Experimental results

As measured, In6Sn8S19 (monoclinic) is found to have a unit cell of a = 29.253 Å, b = 3.819 Å, c = 15.528 Å.